composition & method & bulk modulus [GPa] \\
\hline
Mg2SiO4 (Fd-3m, ringwoodite, adiabatic, hydrous with 2.30 wt% H2O) & experiment & 166 \\
Mg2SiO4 (wadsleyite, isothermal) & experiment & 171 \\
Mg2SiO4 (Imma, wadsleyite, isothermal, 298 K) & experiment & 172 \\
Sm4Bi3 (I-43d, polycrystal, anti-Th3P4 type, Murnaghan fit below valence transition) & experiment & 52.3 \\
Er (adiabatic, 293 K) & experiment & 44 \\
AlN (P63mc, film, wurtzite) & experiment & 201 \\
K (300 K) & experiment & 3.2 \\
EuS (Fm-3m, cubic, 77 K) & experiment & 50 \\